- Ni3B (orthorhombic): unit cell (lab-measured) a = 4.389 Å, b = 5.211 Å
- BiOI (tetragonal): unit cell (lab-measured) a = 4.018 Å, c = 9.168 Å
- Kr (cF4, 4.2 K): unit cell (lab-measured) a = 5.646 Å
- Bi3O(OH)(AsO4)2 (preisingerite): unit cell (lab-measured) a = 9.993 Å, b = 7.404 Å, c = 6.937 Å
- CuCl (F-43m, sphalerite, 298 K): unit cell (lab-measured) a = 5.406 Å
- Pb4Te6Nb10O41: unit cell (lab-measured) a = 23.34 Å, b = 20.068 Å, c = 7.472 Å
- Ni50.1Mn28.5Ga21.4 (polycrystal, 5M martensite, microwire after ordering anneal, 298 K): unit cell (lab-measured) a = 4.22 Å, b = 5.57 Å, c = 20.96 Å
- Pb7Sb8S19 (heteromorphite, monoclinic): unit cell (lab-measured) a = 13.6 Å
- Cr3C2 (orthorhombic): unit cell (lab-measured) a = 11.48 Å, c = 2.827 Å
- TlSe (I4/mcm, TlSe type): unit cell (lab-measured) a = 8.04 Å, c = 7.01 Å
- NpP: unit cell (lab-measured) a = 5.61 Å
- Mg(UO2)2(AsO4)2(H2O)12 (P42/n, novacekite I): unit cell (lab-measured) a = 14.3 Å, c = 22 Å
- Ce1.9Co3Pu3.1 (I4/mcm, W5Si3 type, approximate composition, Ce-rich limit): unit cell (lab-measured) a = 10.73 Å, c = 5.359 Å
- Nd0.36Ca0.64MnO3 (polycrystal): unit cell (lab-measured) a = 5.388 Å, b = 5.361 Å, c = 7.57 Å
- TlBa2Ca2Cu3O9 (P4/mmm, polycrystal, Tl-1223, tetragonal, solid-state-reaction precursor, nominal cation composition, oxygen content not determined): unit cell (lab-measured) a = 3.846 Å, c = 15.908 Å
- TiO2 (P42/mnm, rutile, 531 K): unit cell (lab-measured) a = 4.603 Å, c = 2.965 Å
- Mg0.75Mn0.25Fe2O4 (quenched from 1400 C): unit cell (lab-measured) a = 8.424 Å
- Mn0.25NbS2 (P63/m, hexagonal): unit cell (lab-measured) a = 6.674 Å, c = 12.526 Å
- Al6Na0.67O9.33 (mullite type): unit cell (lab-measured) a = 7.682 Å, b = 7.681 Å, c = 2.918 Å
- ZrAs (P63/mmc, α, TiAs type, 298 K): unit cell (lab-measured) a = 3.804 Å, c = 12.867 Å
- (LaO)4Sn2S6 (orthorhombic): unit cell (lab-measured) a = 5.841 Å, b = 5.851 Å, c = 19.003 Å
- Cu9Al4 (γ2, cubic): unit cell (lab-measured) a = 8.703 Å
- Ce0.5Tb1.5PbSi2S8 (trigonal): unit cell (lab-measured) a = 8.891 Å, c = 26.275 Å
- Rh2Y (Fd-3m, C15 Cu2Mg type): unit cell (lab-measured) a = 7.459 Å